Values from experiment

- SnO2 (macroscopic bulk): band gap (measured) 3.6 eV